Nb3.45Ge0.55 | measured | superconducting temperature 4.9 K
Tl2Ba2Ca2Cu3O10 (optimal hole doping, oxygen excess (O10+x)) | measured | superconducting temperature 125 K
Nb0.335V0.335Hf0.11Zr0.11Ti0.11 (bcc) | measured | superconducting temperature 7.2 K
Nb (polycrystal, wire) | measured | superconducting temperature 9.5 K
Bi2Sr2Ca2Cu3O10 (2223, zero resistance, annealed textured fibre, Pb-doped, nominal Bi(Pb)-Sr-Ca-Cu 2(0.4)-2-2.8-7.5) | measured | superconducting temperature 114 K
Tl2Ba1.4Sr0.6CaCu2O8 (onset) | measured | superconducting temperature 108 K
Bi (film) | measured | superconducting temperature 6.1 K
GeTe (1.5e+21 carriers per cm³) | measured | superconducting temperature 0.3 K